Au5Al2 is a metal (Eg = 0 eV). The band gap of gold diantimonide is 0 eV, as it is metallic.